Values from experiment

| composition | reflectance [%], experimental |
|---|---|
| Ni3S2 (R32, at 580 nm, heazlewoodite, polished section, natural mineral) | 57.6 |
| Rh (film, at 1500 nm, freshly evaporated) | 88.2 |